The band gap is 0 eV for Co₃B and 0 eV for La₃Ru₈B₆.